Experimental results

Task: give the experimental result for CsF (Fm-3m, NaCl type).
Answer: melting point 690 °C

Q: What melting point has been measured for MgO (Fm-3m, periclase, approximate value)?
A: 2800 °C.

Q: What melting point has been measured for Pu2S3 (in vacuum)?
A: 1725 °C.

Q: What melting point has been measured for Ge (Fd-3m, diamond)?
A: 938 °C.

Task: give the experimental result for Sb (freezing point).
Answer: melting point 630.5 °C

Q: What melting point has been measured for Sn (β, bct)?
A: 231.97 °C.

Q: What melting point has been measured for SiH4?
A: -184.67 °C.

Q: What melting point has been measured for MnTiO3 (congruent)?
A: 1390 °C.

Q: What melting point has been measured for TeF6?
A: -37.8 °C.

Task: give the experimental result for CeS (cubic).
Answer: melting point 2450 °C

Q: What melting point has been measured for Na2B4O7(H2O)10?
A: 60.6 °C.

Q: What melting point has been measured for Ag2HgSnSe4 (orthorhombic)?
A: 557 °C.

Q: What melting point has been measured for SmB66?
A: 2150 °C.

Q: What melting point has been measured for Pd (Fm-3m, fcc)?
A: 1550 °C.

Q: What melting point has been measured for Y2SiO5 (C2/c, monoclinic C2/c)?
A: 2000 °C.

Task: give the experimental result for SrLaGaO4.
Answer: melting point 1520 °C